Reported measurements

NaI (at 490 nm) was studied experimentally, and its refractive index equals 1.8.